formula, source, superconducting temperature [K]
"Zr0.73Mo0.27 (amorphous, film)", experimental, 4.2
Nb0.75Zr0.25 (bcc), experimental, 11
"La70Cu30 (amorphous, liquid-quenched)", experimental, 3.5
"V3Ga (Pm-3n, β, Cr3Si type, highest literature value)", experimental, 16
Ta (crystalline element), experimental, 4.5
Nb0.8Hf0.2, experimental, 10
"Rb0.27WO3 (onset, approximate)", experimental, 1.9
"Rb2KC60 (fcc, sample 2 of 2, same nominal composition)", experimental, 26
"Mo68Si32 (amorphous, film)", experimental, 6.7
"Nb3Ge (amorphous, film, sputtered or co-evaporated metallic glass)", experimental, 3.6
SrTiO3 (conducting sample), experimental, 0.33
HgBa2Ca2Cu3O8 (zero pressure), experimental, 135
"Nd1.85Ce0.15CuO4 (T' structure, n-type)", experimental, 24
"Nb0.70Zr0.24Ti0.06N0.87 (Fm-3m, B1 (NaCl), onset; metal ratio nominal, N and C contents analysed)", experimental, 14
"Bi2Sr2Ca2Cu3O10 (oxygen excess, O10+delta)", experimental, 113
Bi2Sr2Ca2Cu3O10 (Bi-2223), experimental, 105
"Pb (transition midpoint, zero field, long-annealed)", experimental, 7.2
Ba0.56Rb0.44BiO3 (approximate value), experimental, 29
Zr (α), experimental, 0.55
"Ca3Rh4Ge13 (Pm-3n, cP40)", experimental, 2.1
"Tl2Ba2CuO6 (annealed in argon at 450-500 C, nonsuperconducting as prepared)", experimental, 30
Cd, experimental, 0.52
Mg0.70Zn0.20Ga0.10 (amorphous), experimental, 0.15
In (face-centered tetragonal), experimental, 3.4
AsRh (B31), experimental, 0.58
MoRe3, experimental, 10
"Tl2Ba2Ca2Cu3O10 (2223, approximate)", experimental, 125
"Ta0.36Nb0.36Hf0.76Zr0.76Ti0.76 (Im-3m, film, bcc)", experimental, 4.6
"Ag0.175Sn0.175Pb0.175Bi0.175In0.3Te (Fm-3m, NaCl-type, zero-resistivity temperature)", experimental, 2.8
"Nb3Pt (Pm-3n, A15)", experimental, 10
"PdTe1.06 (P63/mmc, NiAs type)", experimental, 2.1
"FeSe (monolayer, zero resistance, single layer on SrTiO3, FeTe/Si capped)", experimental, 24